PtTa2 (incongruent) by measurement -> melting point 2470 °C
CaGa2 (congruent) by measurement -> melting point 990 °C
LaPO4 (P21/c, monazite, approximate, congruent) by measurement -> melting point 2070 °C
Pb3Ge2O7 (incongruent) by measurement -> melting point 715 °C
ZrN by measurement -> melting point 2950 °C
Se (hexagonal) by measurement -> melting point 220 °C
MoOCl4 by measurement -> melting point 102 °C
Co2SiO4 (olivine) by measurement -> melting point 1415 °C